CdO (fcc, 298 K) was studied experimentally, and its formation enthalpy equals -258.2 kJ/mol.